The band-gap energy is 1.7 eV for Gd2SnSe5 and 0.85 eV for gadolinium sesquichloride (Gd2Cl3).